Measurements on Al2O3 (film, 2p, surface oxide on Al metal, for Al) yield a core-level binding energy of 74.8 eV.
Measurements on NiBr2 (2p3/2 main peak, for Ni) yield a core-level binding energy of 854.3 eV.